Experimental results

Measurements on LuBO3 (Ce-doped scintillator) yield a density of 7.4 g/cm³. By experiment, one obtains for KAg(CN)2 (P-31c) a density of 2.4 g/cm³. Measurements on RbReO4 (I41/a, H0_4) yield a density of 5 g/cm³. By experiment, one obtains for CrO(OH) (Pnma, bracewellite, X-ray density) a density of 4.3 g/cm³. Measurements on H2O (P63/mmc, ice Ih) yield a density of 0.91 g/cm³. By experiment, one obtains for CaCO3 (R-3c, calcite, theoretical (ideal crystal) density) a density of 2.7 g/cm³. Measurements on Am (hexagonal, 293 K) yield a density of 14 g/cm³. By experiment, one obtains for VF4 (hexagonal) a density of 3.2 g/cm³. By experiment, one obtains for Na2HPO4(H2O)7 (monoclinic) a density of 1.7 g/cm³. Measurements on Ta2Ni3Se5 (Pnma, X-ray density, 298 K) yield a density of 8.1 g/cm³. By experiment, one obtains for Sb (cast) a density of 6.7 g/cm³. Measurements on Ho yield a density of 8.7 g/cm³.